{"formula": "Te", "source": "lab-measured", "melting point [°C]": 452.3}
{"formula": "CrSi2", "source": "lab-measured", "melting point [°C]": 1500}
{"formula": "RbI3 (Pnma, orthorhombic)", "source": "lab-measured", "melting point [°C]": 192}
{"formula": "Cd(ClO4)2(H2O)2 (α, congruent melting of the hydrate)", "source": "lab-measured", "melting point [°C]": 157.9}